Values from experiment

formula & method & elastic constant C35 [GPa] \\
\hline
Ga2O3 (β, 298 K) & experiment & 19 \\